## CuGaSe2 (I-42d, chalcopyrite, low temperature)
Lab-measured results
band gap: 1.73 eV

## Ga0.5In0.5P (film, CuPt-type ordered, partially ordered, grown at 650 C, photoluminescence, 300 K)
Lab-measured results
band gap: 1.85 eV

## Tb2Sn2Se7
Lab-measured results
band gap: 1.3 eV

## BN (F-43m, zincblende)
Lab-measured results
band gap: 6.17 eV

## Bi2S3 (orthorhombic)
Lab-measured results
band gap: 1.4 eV

## Sb2S3 (Pnma)
Lab-measured results
band gap: 1.62 eV

## CdS (film, predominantly hexagonal, chemical bath deposited, as grown, Cd-rich with hydroxide, fine-grained, electrolyte electroabsorption)
Lab-measured results
band gap: 2.36 eV

## InAs (300 K)
Lab-measured results
band gap: 0.36 eV

## Cu2GeSe3 (diamond type)
Lab-measured results
band gap: 0.8 eV

## Bi2Te3 (R-3m, tetradymite)
Lab-measured results
band gap: 0.14 eV

## Al2Se3
Lab-measured results
band gap: 3.1 eV

## AlAs (indirect, excitonic gap, photoluminescence, 300 K)
Lab-measured results
band gap: 2.15 eV

## K2CsSb (cubic, p-type photocathode)
Lab-measured results
band gap: 1.0 eV

## P (black, orthorhombic)
Lab-measured results
band gap: 0.35 eV

## AgGaSe2 (thermal gap, 300 K)
Lab-measured results
band gap: 1.66 eV

## Si (diamond structure)
Lab-measured results
band gap: 1.1 eV